The band gap of PtZr is 0 eV, as it is metallic.

GaPt is metallic, so its band gap is 0 eV.